Reported measurements

According to lab measurements, Ni (373 K) has a thermal conductivity of 83 W/(m K).
According to lab measurements, SiC (ceramic, sintered and hot isostatically pressed, 293 K) has a thermal conductivity of 120 W/(m K).
In the laboratory, SiO2 (amorphous, silica glass, 800 K) shows a thermal conductivity of 2.17 W/(m K).
In the laboratory, TiNiSn (polycrystal, half-Heusler, approximate, total, 298 K) shows a thermal conductivity of 9 W/(m K).
In the laboratory, Tb (along a, 298 K) shows a thermal conductivity of 9.45 W/(m K).
In the laboratory, CoGe1.5S1.5 (R-3, ternary skutterudite, rhombohedral, 300 K) shows a thermal conductivity of 2 W/(m K).
According to lab measurements, Cu has a thermal conductivity of 410 W/(m K).
According to lab measurements, Ta (373 K) has a thermal conductivity of 54.08 W/(m K).
In the laboratory, ZnS (F-43m, zincblende, 269 K) shows a thermal conductivity of 33 W/(m K).
In the laboratory, Fe0.95Co0.05Si2 (polycrystal, n-type, nanograined, ball-milled and hot-pressed, 298 K) shows a thermal conductivity of 4.5 W/(m K).
In the laboratory, AgGaTe2 (I-42d, chalcopyrite, 300 K) shows a thermal conductivity of 1 W/(m K).
According to lab measurements, Cs (Im-3m, bcc, 273.2 K) has a thermal conductivity of 36.1 W/(m K).